Measured properties

V2Te2O9 (against Cu(I) source at 80 K, for Te, 80 K) | lab-measured | isomer shift 0.66 mm/s
RbSbCl6 (relative to Ca121mSnO3 at 4.2 K, for Sb, 78 K) | lab-measured | isomer shift -2.8 mm/s
FeBr2(H2O)2 (relative to Fe metal, for Fe, 298 K) | lab-measured | isomer shift 1.1 mm/s
PtO2 (relative to 195Au in Pt metal source at 4.2 K, for Pt, 4.2 K) | lab-measured | isomer shift -0.34 mm/s